Experimental results

NiO (bunsenite, isothermal) by measurement -> bulk modulus 199 GPa
Ti (298 K) by measurement -> bulk modulus 106 GPa
Al2O3 (ceramic, nominal 99.5% Al2O3, specific gravity 3.89, 298 K) by measurement -> bulk modulus 228 GPa
(NH4)H2PO4 (tetragonal, Reuss value from single-crystal elastic constants, 293 K) by measurement -> bulk modulus 28 GPa
SiO2 (stishovite, isothermal) by measurement -> bulk modulus 281 GPa
Fe0.94Si0.06 (cubic, adiabatic, 298 K) by measurement -> bulk modulus 164 GPa
FeSe2 (Pnnm, marcasite type (ferroselite), second-order Birch-Murnaghan fit to 46 GPa, 298 K) by measurement -> bulk modulus 122 GPa
Ni by measurement -> bulk modulus 184 GPa
CaF2 (fluorite, isothermal, 194.15 K) by measurement -> bulk modulus 85 GPa
MgO by measurement -> bulk modulus 160 GPa
PbTiO3 (tetragonal perovskite) by measurement -> bulk modulus 88 GPa
W (at low temperature) by measurement -> bulk modulus 314 GPa
BP by measurement -> bulk modulus 173 GPa
TeO2 (paratellurite, adiabatic, 298 K) by measurement -> bulk modulus 44 GPa
CaCO3 (R-3c, calcite) by measurement -> bulk modulus 71 GPa
Re2N by measurement -> bulk modulus 401 GPa